Reported measurements

Experiment gives LiTaO3 (at 633 nm, r22, high frequency (radio frequency or higher)) a Pockels coefficient of 1 pm/V.

Experiments find that Pb0.88La0.12(Zr0.4Ti0.6)0.97O3 (ceramic, effective linear coefficient r_c, PLZT 12/40/60) has a Pockels coefficient of 120 pm/V.

Experiments find that Ba0.25Sr0.75Nb2O6 (at 633 nm, effective rc, clamped) has a Pockels coefficient of 1090 pm/V.

Experiments find that RbTiOPO4 (at 633 nm, r23) has a Pockels coefficient of 17.1 pm/V.

Experiment gives GaAs (r41, unclamped, 298 K) a Pockels coefficient of 1.6 pm/V.

Experiments find that BaTiO3 (at 632.8 nm, 4mm, r13, clamped) has a Pockels coefficient of 10.2 pm/V.

Experiments find that LiNbO3 (r33, typical value) has a Pockels coefficient of 31 pm/V.

Experiments find that LiNbO3 (r33) has a Pockels coefficient of 32.6 pm/V.